NdNiO3 (Pnma, perovskite) by measurement -> magnetic order antiferromagnetic
Mn2.65Sn0.35O4 (I41/amd, hausmannite type) by measurement -> magnetic order ferrimagnetic
VF2 (P42/mnm, rutile) by measurement -> magnetic order antiferromagnetic
Sr2MgOsO6 by measurement -> magnetic order antiferromagnetic
PrH2 by measurement -> magnetic order antiferromagnetic
MnSc2S4 (Fd-3m, spinel) by measurement -> magnetic order antiferromagnetic
PrMnSi2 (Cmcm, TbFeSi2 type, below 35 K) by measurement -> magnetic order antiferromagnetic
VF3 (rhombohedral) by measurement -> magnetic order antiferromagnetic
CeMn2Si2 by measurement -> magnetic order antiferromagnetic
KNiF3 (powder, G-type) by measurement -> magnetic order antiferromagnetic
Nd2CuO4 (noncollinear) by measurement -> magnetic order antiferromagnetic
KMnF3 (P4/mbm, tetragonal, G-type, weak spontaneous moment) by measurement -> magnetic order antiferromagnetic
EuNbO3 (perovskite) by measurement -> magnetic order ferromagnetic
CrTiS2 by measurement -> magnetic order antiferromagnetic
BiFeO3 (R3c, rhombohedrally distorted perovskite, G-type with incommensurate cycloidal modulation, period 620 A) by measurement -> magnetic order antiferromagnetic
FeF2 (body-centred tetragonal Fe lattice) by measurement -> magnetic order antiferromagnetic